Values from experiment

| composition | Curie temperature [K], experimental |
|---|---|
| BaFe12O19 (M-type hexaferrite) | 730 |
| Li0.40Mn0.35Zn0.10Fe2.15O4 (ceramic) | 755 |
| Y2.6Sm0.4Ga1.2Fe3.8O12 (Ia-3d, film, garnet, LPE film, nominal composition) | 398 |
| La0.60Y0.07Ca0.33MnO3 (zero field) | 150 |
| LaKMnMoO6 (polycrystal, double perovskite) | 185 |
| Gd (paramagnetic above) | 293 |
| HoEr | 35 |
| NaNpO2SO4(H2O) | 7.4 |
| Ni0.2Mg0.8Fe2O4 (Fd-3m, ceramic, spinel, quenched from 1570 K) | 673 |
| UGe2 (orthorhombic) | 52 |
| La(Fe0.807Si0.193)13 | 262 |
| LuFe2 | 589 |
| Mg0.6Zn0.4Fe2O4 (ceramic, spinel, combustion-synthesised, sintered at 900 C) | 475 |
| CrI3 | 61 |
| Mn3CuN | 149 |
| Gd (α) | 293.2 |
| Sc0.7575In0.2425 | 5.5 |
| NdCo2B2 | 28 |
| Co2Cr0.6Fe0.4Al (Fm-3m, polycrystal, L2_1, annealed 1100 K, 24 h) | 650 |
| ErFe11Ti (I4/mmm, ThMn12 type) | 505 |
| YCo5 (hexagonal) | 977 |
| Ni45Co5Mn36In14 (austenite, austenitic phase, above martensitic transformation near 275-295 K) | 388 |
| Fe0.28TaS2 | 85 |
| Gd3Fe28.4V0.6 (C2/m, powder) | 518 |